Measured properties

Researchers measured Na2Se (Fm-3m, C1) and found that its density is 2.6 g/cm³.
When RuB2 is measured, the density is 7.6 g/cm³.
When Ca3N2 (cubic) is measured, the density is 2.6 g/cm³.
Researchers measured LaBr3 (Ce- or Pr-doped) and found that its density is 5.1 g/cm³.
Researchers measured MgSO4(H2O)7 (epsomite, given as specific gravity) and found that its density is 1.7 g/cm³.
Researchers measured (NPBr2)4 (P42/n) and found that its density is 3.4 g/cm³.
Researchers measured Pb (at STP) and found that its density is 11 g/cm³.
Researchers measured CaMgB6O11(H2O)6 (hydroboracite) and found that its density is 2.2 g/cm³.